Laboratory data

composition, source, heat capacity [J/(mol K)]
"PbS (galena, 289.4 K)", experimental, 49
Fe (293 K), experimental, 25
"Ir (mean over range, 273 to 373 K)", experimental, 25
Mn3O4 (298 K), experimental, 148
Mn (293 K), experimental, 26
U4O9 (298 K), experimental, 293
"FeAs2 (loellingite, 298 K)", experimental, 71
"Mn (bcc, 293 K)", experimental, 26
La (300 K), experimental, 26
"Al (mean over range, 288 to 373 K)", experimental, 25
Na2HPO4(H2O)7 (298 K), experimental, 438
"Al (fcc, 99.996% pure)", experimental, 25
"Pt (fcc, 273 K)", experimental, 26
KBF4 (298 K), experimental, 115
MgF2 (298 K), experimental, 64
GeO2 (298 K), experimental, 52
KBr (298 K), experimental, 54
ZrSiO4 (300 K), experimental, 99
Ru (273 K), experimental, 23
"Cu (commercial-purity copper C11000, 298 K)", experimental, 24
Th(SO4)2 (298 K), experimental, 171
"Sr(NO3)2 (mean over the temperature range, 290 to 320 K)", experimental, 160
"Sn (mean over 0 to 100 C, 273 to 373 K)", experimental, 28
"MgSiO3 (perovskite (orthorhombic), 298 K)", experimental, 80
"P (form melting at 317 K, 293.15 K)", experimental, 23
"As2O3 (Fd-3m, arsenolite, 298 K)", experimental, 97
Mg3Al2Si3O12 (pyrope (garnet)), experimental, 328
"Co (mean over 0 to 100 C, 273 to 373 K)", experimental, 25
"Zn2SiO4 (R-3, willemite, 300 K)", experimental, 124
"C (Fd-3m, diamond, 298 K)", experimental, 6.2
"Yb (Fm-3m, fcc)", experimental, 26
HfN (cubic), experimental, 44